Measured properties

Task: give the experimental result for (NH4)2LiBi(NO2)6.
Answer: unit cell a = 10.63 Å

Q: What unit cell has been measured for Mg3Mn3B2O10 (orthopinakiolite)?
A: a = 18.45 Å, b = 12.7 Å, c = 6.07 Å.

Task: give the experimental result for NiI2 (R-3m, CdCl2 type).
Answer: unit cell a = 3.89 Å

Q: What unit cell has been measured for La1.85Ba0.15CuO4 (I4/mmm, powder, tetragonal I4/mmm, 295 K)?
A: a = 3.79 Å, c = 13.29 Å.

Task: give the experimental result for BaPbO3 (ceramic, perovskite, pseudo-monoclinic cell, pseudo-monoclinic perovskite subcell, a = c, 293 K).
Answer: unit cell a = 4.27 Å, b = 4.25 Å, c = 4.27 Å

Task: give the experimental result for PbNaP3O9.
Answer: unit cell a = 10.87 Å, b = 12.11 Å, c = 5.66 Å

Task: give the experimental result for Bi4Ti3O12 (powder, orthorhombic, calcined at 750 C).
Answer: unit cell a = 5.41 Å, b = 5.44 Å, c = 32.83 Å

Q: What unit cell has been measured for K2MoO4 (Na2SO4(I) type, high-temperature hexagonal phase)?
A: a = 6.33 Å, c = 8.07 Å.

Task: give the experimental result for N (hexagonal).
Answer: unit cell a = 4.04 Å, c = 6.63 Å

Q: What unit cell has been measured for Cs2ReF6 (hexagonal)?
A: a = 6.32 Å, c = 4.99 Å.

Q: What unit cell has been measured for Nb2O5 (β)?
A: a = 20.28 Å, b = 3.83 Å.

Q: What unit cell has been measured for Sb2O3 (cubic)?
A: a = 11.16 Å.